- W2N (fcc, 298 K): formation enthalpy (experimental) -17 kcal/mol